{"formula": "TmTe3 (NdTe3 type)", "source": "experimental", "unit cell": "a = 4.274 Å, b = 25.34 Å, c = 4.274 Å"}
{"formula": "Ge (Fd-3m, powder, diamond cubic (cF8-C), secondary phase in Er-Li-Ge alloy)", "source": "experimental", "unit cell": "a = 5.657 Å"}
{"formula": "U0.8Pu0.2N", "source": "experimental", "unit cell": "a = 4.891 Å"}
{"formula": "Ta3O7F (orthorhombic)", "source": "experimental", "unit cell": "c = 3.907 Å"}
{"formula": "Cs2U(SO4)3(H2O)2", "source": "experimental", "unit cell": "a = 6.467 Å, b = 12.782 Å, c = 16.366 Å"}
{"formula": "Ca2SiSe4 (orthorhombic)", "source": "experimental", "unit cell": "a = 14.08 Å, b = 8.56 Å, c = 6.52 Å"}
{"formula": "Mo6Te8", "source": "experimental", "unit cell": "a = 10.2 Å, c = 11.65 Å"}
{"formula": "Ba(NO2)2(H2O) (P6122, hexagonal)", "source": "experimental", "unit cell": "a = 7.05 Å"}
{"formula": "ZnO (P63mc, powder, wurtzite)", "source": "experimental", "unit cell": "a = 3.256 Å, c = 5.215 Å"}
{"formula": "TiO2 (brookite)", "source": "experimental", "unit cell": "a = 5.135 Å, b = 5.436 Å, c = 9.166 Å"}
{"formula": "CoB (FeB type)", "source": "experimental", "unit cell": "a = 5.254 Å, b = 3.043 Å, c = 3.956 Å"}
{"formula": "Nb3Sn (Pm-3n, A15, annealed at 1200 C)", "source": "experimental", "unit cell": "a = 5.29 Å"}